Reported measurements

## UO2 (fluorite, from oxygen diffusion in hyperstoichiometric UO2+x, for O)
Experimental results
interstitial migration energy: 24 kcal/mol